- Cu2O (film, 1e+15 carriers per cm³, polycrystalline film on quartz, annealed at 900 °C, Hall, 298 K): hole mobility (measured) 50 cm²/(V s)
- Hg5In2Te8 (7e+12 carriers per cm³, p-type, Hall, 300 K): hole mobility (measured) 210 cm²/(V s)
- GaP (p-type, highest measured value, 298 K): hole mobility (measured) 150 cm²/(V s)
- MnTe (B8, drift): hole mobility (measured) 6 cm²/(V s)
- Ru0.5Pd0.5Sb3 (1e+20 carriers per cm³, 298 K): hole mobility (measured) 53 cm²/(V s)
- HgTe (20 K): hole mobility (measured) 100 cm²/(V s)
- Ge (cubic, 300 K): hole mobility (measured) 1900 cm²/(V s)
- SiC (4H, 300 K): hole mobility (measured) 120 cm²/(V s)